Mg92Cu3.5Y4.5 (P63/mcm, 14H-LPSO) was studied experimentally, and its unit cell equals a = 11.1 Å, c = 36.58 Å. As measured, BaGa4 (I4/mmm, BaAl4 type) is found to have a unit cell of a = 4.555 Å, c = 10.8 Å. As measured, Tl1.8Ba2CuO6 (I4/mmm, tetragonal Tl-2201, oxygen content 6+delta; 880 C/3 h in 1 atm O2) is found to have a unit cell of a = 3.858 Å, c = 23.152 Å. As measured, YBa2(Cu0.95Co0.05)3O6 (polycrystal, tetragonal 123, nitrogen-annealed, nominal oxygen content 6) is found to have a unit cell of a = 3.866 Å, c = 11.791 Å. Tl2Ba2CaCu2O8 (tetragonal 2212) was studied experimentally, and its unit cell equals a = 3.85 Å, c = 29.4 Å. PuGa3 (P63/mmc, Ni3Sn type) was studied experimentally, and its unit cell equals a = 6.3 Å, c = 4.54 Å. As measured, MnLa4S7 (Ce6Al3.33S14 type) is found to have a unit cell of a = 10.33 Å, c = 5.751 Å. Rb2KMnF6 (I4/mmm, tetragonal distorted elpasolite) was studied experimentally, and its unit cell equals a = 6.101 Å, c = 9.16 Å. As measured, K42Al42Si76O236(H2O)107 (zeolite W) is found to have a unit cell of a = 20.1 Å. NiTiF6 (R-3c, VF3 type) was studied experimentally, and its unit cell equals a = 5.15 Å, c = 13.39 Å. As measured, Sm0.8Bi1.2O3 (Fm-3m, powder, fluorite, as-milled, mechanochemically synthesised) is found to have a unit cell of a = 5.515 Å. AgSbSe2 (LiFeO2 type (NaCl superstructure or random)) was studied experimentally, and its unit cell equals a = 5.786 Å. Ba4OCl6 (P63mc) was studied experimentally, and its unit cell equals a = 9.97 Å, c = 7.49 Å. As measured, Na2Ca8(SiO3)3Si2O7(OH)6(H2O)8 (jennite) is found to have a unit cell of a = 10.56 Å, b = 7.25 Å, c = 10.81 Å. As measured, MgBr2 (P-3m1, CdI2 type) is found to have a unit cell of a = 3.815 Å. As measured, Ba2NdRuO6 (perovskite, nearly rhombohedral, hexagonal axes) is found to have a unit cell of a = 5.989 Å, c = 14.67 Å.